Experimental results

formula & method & Poisson's ratio \\
\hline
Mn2SiO4 (isotropic, derived from measured elastic moduli, 700 K) & experiment & 0.317 \\
Pr (P63/mmc, dhcp, 300 K) & experiment & 0.281 \\
Cr3Si & experiment & 0.286 \\
Rh (Fm-3m, fcc) & experiment & 0.26 \\